{"formula": "Si (light holes)", "source": "experimental", "hole mass [m_e]": 0.154}